Sm0.72Y0.28S (expanded on cooling, black phase, 104 K) was studied experimentally, and its unit cell equals a = 5.76 Å.

KAlSiO4 (orthorhombic O1) was studied experimentally, and its unit cell equals a = 9.1 Å, b = 15.7 Å, c = 8.6 Å.

Zr2Rb(PO4)3 (R-3c, rhombohedral) was studied experimentally, and its unit cell equals a = 8.66 Å, c = 24.38 Å.

As measured, WC (P-6m2, hexagonal) is found to have a unit cell of a = 2.91 Å, c = 2.84 Å.

As measured, TiS (NiAs type) is found to have a unit cell of a = 3.3 Å, c = 6.38 Å.

Dy2S3 (α (orthorhombic)) was studied experimentally, and its unit cell equals a = 7.28 Å, c = 3.88 Å.

Ho2S3 (δ) was studied experimentally, and its unit cell equals a = 17.45 Å.

(NH3OH)ClO4 (solid, orthorhombic) was studied experimentally, and its unit cell equals a = 7.52 Å, b = 7.14 Å, c = 15.99 Å.

As measured, NaInMn(SO4)3 (R-3, Fe2(SO4)3 type, rhombohedral) is found to have a unit cell of a = 8.7 Å, c = 22.61 Å.

CoHf (Pm-3m, CsCl type) was studied experimentally, and its unit cell equals a = 3.16 Å.

As measured, Pb2Bi (P63/mmc, hcp) is found to have a unit cell of a = 3.49 Å, c = 5.79 Å.

As measured, Cu2CdGeS4 (orthorhombic) is found to have a unit cell of a = 7.7 Å, b = 6.55 Å, c = 6.28 Å.

As measured, ErCoGa (TiNiSi type) is found to have a unit cell of a = 6.97 Å, b = 4.35 Å, c = 6.98 Å.

Cu2GeS3 (L.T., 298 K) was studied experimentally, and its unit cell equals a = 5.33 Å, c = 5.21 Å.

Al6(SeO3)3(SiO3(OH))(OH)9(H2O)10 (petermegawite) was studied experimentally, and its unit cell equals a = 16.24 Å, b = 10.96 Å, c = 15.34 Å.

As measured, Ca(Cr0.5Mo0.5)O3 (perovskite, orthorhombic) is found to have a unit cell of a = 5.49 Å, b = 7.7 Å, c = 5.36 Å.